Values from experiment

| composition | unit cell, measured |
|---|---|
| B (β, rhombohedral, hexagonal axes) | a = 10.94 Å, c = 23.81 Å |
| Mn3B(PO4)(OH)6 (seamanite) | c = 6.7 Å |
| YNi4B (P6/mmm, 298 K) | c = 6.94 Å |
| PbSO3 (scotlandite, monoclinic) | c = 6.41 Å |